Laboratory data

[measured] Sr2AlCO3F5 (stenonite): monoclinic angle β = 98.3 °
[measured] Mg3Si4O10(OH)2 (talc): monoclinic angle β = 99.3 °
[measured] Sn2P2S6 (ferroelectric, Pn, 298 K): monoclinic angle β = 91.15 °
[measured] RbMnF4(H2O) (C2/c setting, 298 K): monoclinic angle β = 105.54 °
[measured] Ca2B6O11(H2O)5 (colemanite, monoclinic): monoclinic angle β = 110.12 °
[measured] Sr2CoSbO6 (double perovskite): monoclinic angle β = 89.84 °
[measured] LaP7: monoclinic angle β = 93.24 °
[measured] CaSO4(H2O)0.5 (powder, bassanite, 298 K): monoclinic angle β = 90.26 °
[measured] Na2Fe5Si8O22(OH)2 (riebeckite): monoclinic angle β = 103.68 °
[measured] Hg4Cl2O2 (monoclinic): monoclinic angle β = 144 °
[measured] Pb3Sb8S15 (fülöppite): monoclinic angle β = 94.7 °
[measured] Mg3.75Fe1.25Si3Al2O10(OH)8 (clinochlore): monoclinic angle β = 97 °